Reported measurements

composition, source, magnetic order
LaMnPO (checkerboard type), experimental, antiferromagnetic
"Fe2O3 (α, can show weak ferromagnetism from canting)", experimental, antiferromagnetic
Cr (with long-period modulation of about 28 unit cells), experimental, antiferromagnetic
"Lu2Co17 (P63/mmc, Th2Ni17 type)", experimental, ferromagnetic
"Ga0.92Mn0.08As (film, annealed, nominal 8% Mn)", experimental, ferromagnetic
HoB6, experimental, antiferromagnetic
Gd0.25Cu0.75 (amorphous), experimental, ferromagnetic
"BiFeO3 (rhombohedrally distorted perovskite, G-type, canted with 62 nm cycloid)", experimental, antiferromagnetic